In the laboratory, NaCl (intrinsic) shows an activation energy of ionic conduction of 1.7 eV.
According to lab measurements, Th0.92Y0.16O2.08 (fluorite, 8 mol% Y2O3 in ThO2, for O) has an activation energy of ionic conduction of 1.1 eV.
According to lab measurements, La0.9Sr0.1Ga0.8Mg0.2O3 (ceramic, oxygen-deficient, O3-delta, for O) has an activation energy of ionic conduction of 1.1 eV.
In the laboratory, AgI (α, 417.6 to 828 K) shows an activation energy of ionic conduction of 0.052 eV.
In the laboratory, Li3N (for Li) shows an activation energy of ionic conduction of 0.45 eV.
In the laboratory, BaF2 (from sigma T fit, 573 to 893 K) shows an activation energy of ionic conduction of 1.5 eV.
According to lab measurements, H2Sb4O11(H2O)2 (protonic conduction, ion-exchanged material, for H) has an activation energy of ionic conduction of 0.69 eV.
According to lab measurements, TlCl (508 to 603 K) has an activation energy of ionic conduction of 0.76 eV.